Band gap
- RbSb: 0.88 eV
- cadmium monoantimonide: 0.45 eV